Values from experiment

Researchers measured Co (Fm-3m, fcc, for Co-Co) and found that its bond length is 2.51 Å.
Researchers measured Al2SiO5 (Pnnm, andalusite, mean, five-coordinated Al2 site, for Al-O) and found that its bond length is 1.836 Å.